Measured properties

## Co (Fm-3m, β, fcc)
Experimental results
unit cell: a = 3.56 Å

## CoTe2 (marcasite type, at 250 C, 523 K)
Experimental results
unit cell: a = 3.88 Å, b = 5.3 Å, c = 6.3 Å

## Nb3Sn (polycrystal, cubic, etched bronze-route filaments, 23.5-25 at.% Sn gradient, 298 K)
Experimental results
unit cell: a = 5.288 Å

## PH4I (B25 type)
Experimental results
unit cell: a = 6.35 Å, c = 4.63 Å

## AuCu3 (quenched, partially ordered)
Experimental results
unit cell: a = 3.75 Å

## In0.72Ga0.28As0.62P0.38 (F-43m, zinc blende, on InP)
Experimental results
unit cell: a = 5.87 Å

## Mn2O3 (orthorhombically distorted bixbyite, Pcab setting, 298 K)
Experimental results
unit cell: b = 9.418 Å

## KTaO3 (cP5)
Experimental results
unit cell: a = 3.99 Å

## Tl2Ba2CuO6 (I4/mmm, tetragonal)
Experimental results
unit cell: c = 23.246 Å

## Fe4N (γ′)
Experimental results
unit cell: a = 3.8 Å

## Cu2SnS3 (cubic)
Experimental results
unit cell: a = 5.43 Å

## Y47O38F65 (fluorite-derived ordered superstructure, long-period superstructure repeat, ideal composition of assigned stacking)
Experimental results
unit cell: c = 260 Å

## Pd2MnGa (Fm-3m, L2_1)
Experimental results
unit cell: a = 6.18 Å

## FeMn2(PO4)2(OH)(H2O)2 (landesite, Pbna setting)
Experimental results
unit cell: a = 9.458 Å, b = 10.185 Å, c = 8.543 Å

## Ca4Al2(OH)12(SO4)(H2O)6 (R-3, kuzelite)
Experimental results
unit cell: a = 5.759 Å, c = 26.795 Å

## Ba2Mo15Se19 (R-3c)
Experimental results
unit cell: a = 9.88 Å, c = 57.6 Å